Values from experiment

Q: What unit cell has been measured for Pr3Co11B4 (P6/mmm, Ce3Co11B4 type, 298 K)?
A: a = 5.15 Å.

Q: What unit cell has been measured for Li2CsC60 (fcc)?
A: a = 14 Å.

Q: What unit cell has been measured for VO2 (cell with a = b)?
A: a = 4.56 Å, c = 2.86 Å.

Task: give the experimental result for Al7N5O3 (21R).
Answer: unit cell a = 3.05 Å

Task: give the experimental result for C (hexagonal, 298 K).
Answer: unit cell a = 8.95 Å, c = 14.08 Å

Q: What unit cell has been measured for NbGe2 (P6222, CrSi2 type)?
A: c = 6.78 Å.

Q: What unit cell has been measured for Mn47.0Ni41.8Sn11.2 (Fm-3m, powder, cubic Heusler austenite, as-prepared, main phase of two-phase Mn50Ni40Sn10, 298 K)?
A: a = 6 Å.

Task: give the experimental result for SmS (black semiconducting (divalent)).
Answer: unit cell a = 5.97 Å